Measured properties

By experiment, one obtains for Si (for vacancy-boron complex) a defect level above the valence band of 0.45 eV.